When Be3Al2Si6O18 (beryl, red beryl, Mn-bearing gem variety) is measured, the birefringence is 0.008.
Researchers measured Pb5(PO4)3Cl (at 589 nm, pyromorphite) and found that its birefringence is 0.008.
When Ba2TiSi2O8 (at 589 nm, fresnoite, synthetic) is measured, the birefringence is 0.01.
When BeAlSiO4(OH) (at 589 nm, euclase) is measured, the birefringence is 0.02.
Researchers measured KMgCl3(H2O)6 (at 589 nm, carnallite, orthorhombic, approximate, maximum) and found that its birefringence is 0.03.
Researchers measured Na2Al2Si3O10(H2O)2 (at 589 nm, natrolite, approximate) and found that its birefringence is 0.012.
When NaCaAlF6(H2O) (at 589 nm, pachnolite) is measured, the birefringence is 0.009.
Researchers measured NaLi1.5Al7.5(Si6O18)(BO3)3(OH)4 (at 589 nm, rubellite tourmaline) and found that its birefringence is 0.02.